Reported measurements

When Ba (sublimation energy) is measured, the cohesive energy is 1.9 eV per atom.